As measured, SiO2 (amorphous, fibre) is found to have a Young's modulus of 72 GPa.
Si (along [111], 293 K) was studied experimentally, and its Young's modulus equals 195 GPa.
K (Im-3m, bcc) was studied experimentally, and its Young's modulus equals 3.6 GPa.
SiC (ceramic, pressureless sintered, density 3.13 g/cm3) was studied experimentally, and its Young's modulus equals 450 GPa.
As measured, Ti5Si3 (P63/mcm, Mn5Si3 type) is found to have a Young's modulus of 225 GPa.
Au (298 K) was studied experimentally, and its Young's modulus equals 80 GPa.
As measured, Si3N4 (ceramic, hot pressed, about 1% Mg and Fe impurities, stress parallel to pressing direction, 1473 K) is found to have a Young's modulus of 240 GPa.
As measured, UO2 (Fm-3m, ceramic, CaF2 type) is found to have a Young's modulus of 226 GPa.
Fe (approximate, 298 K) was studied experimentally, and its Young's modulus equals 219 GPa.
As measured, Be (commercial grade S-350) is found to have a Young's modulus of 303 GPa.
As measured, BeO (ceramic, 1273 K) is found to have a Young's modulus of 296 GPa.
As measured, SiC (ceramic, α, sintered, secant modulus, not corrected for porosity, 1523 K) is found to have a Young's modulus of 345 GPa.